Values from experiment

SrO (Fm-3m, NaCl structure, at X, 2 K) by measurement -> smallest direct gap 5.79 eV
Ca0.70Bi0.20MoO4 (ceramic, diffuse reflectance Tauc plot) by measurement -> smallest direct gap 3.0 eV
FeSi2 (film, β, direct, extrapolated to 0 K, optical absorption, 0 K) by measurement -> smallest direct gap 0.89 eV
SnS (film, orthorhombic, chemical bath deposited at 27 °C) by measurement -> smallest direct gap 1.37 eV